Laboratory data

compound & method & elastic constant C11 [GPa] \\
\hline
KH2PO4 (tetragonal, 298 K) & experiment & 71.7 \\
Ni (Fm-3m, fcc, 300 K) & experiment & 251.6 \\
CoSi2 (film, 660 A film on Si(100), fitted to surface acoustic wave dispersion, 298 K) & experiment & 200 \\
Na (extrapolated to 0 K, 0 K) & experiment & 8.6 \\
Cu0.9519Al0.0481 & experiment & 165.8 \\
Al2O3 (900 K) & experiment & 475.37 \\
GaSb & experiment & 87 \\
Ge (300 K) & experiment & 128.7 \\
LiCsSO4 (orthorhombic, 298 K) & experiment & 56.4 \\
Kr (Fm-3m, fcc, zero sound, 114 K) & experiment & 2.89 \\
Pb (cubic) & experiment & 49.5 \\
AlN (P63mc, film, wurtzite, c-axis oriented, dc magnetron sputtered on Si3N4/Si(100)) & experiment & 360 \\